Laboratory data

Task: give the experimental result for SiO2 (amorphous, film, thermally grown oxide on silicon).
Answer: density 2.2 g/cm³

Task: give the experimental result for MnHPO4(H2O)3 (Pbca).
Answer: density 2.3 g/cm³